Ge (interstitial solute, for Li) was studied experimentally, and its activation energy of diffusion equals 0.57 eV. GaAs (for Zn, 923 to 1273 K) was studied experimentally, and its activation energy of diffusion equals 2.5 eV. As measured, KBr (powder, for Tl, 433 to 449 K) is found to have an activation energy of diffusion of 0.836 eV. As measured, Ni (fcc, dilute limit, middle of three temperature ranges, for H) is found to have an activation energy of diffusion of 0.41 eV.